Experimental results

Researchers measured NH4H2PO4 (deuterated (ND4D2PO4), in the basal plane, 300 K) and found that its static permittivity is 74. When ZrO2 (film, low-frequency, as-deposited ALD film on (100) Si, 298 K) is measured, the static permittivity is 15. Researchers measured SnSe (along a, 298 K) and found that its static permittivity is 45. Researchers measured KBr (at 100 Hz to 10 GHz, 360 K) and found that its static permittivity is 5. Researchers measured Al2O3 (film, gate dielectric, 25 nm thick) and found that its static permittivity is 8. When Sm2Ba(Cu0.99Co0.01)O5 (ceramic, microwave frequency) is measured, the static permittivity is 14. Researchers measured Ba0.97La0.03Ti0.985Ca0.015O3 (ceramic, tetragonal perovskite, 298 K) and found that its static permittivity is 2170. When Al2O3 (ceramic, 30 MHz to 2.5 GHz, 298 K) is measured, the static permittivity is 8.9. When K0.8Na0.2NbO3 ([001]C-poled, free (constant stress), 1 kHz, along c) is measured, the static permittivity is 313. When Ba0.917Ca0.083TiO3 (ceramic, tetragonal perovskite, poled, free (constant stress), along perpendicular to poling axis) is measured, the static permittivity is 1300. When Xe (solid, 20 K) is measured, the static permittivity is 2.2. Researchers measured CaZr0.96Ti0.04O3 (ceramic, at 1.6 kHz, 293 K) and found that its static permittivity is 35.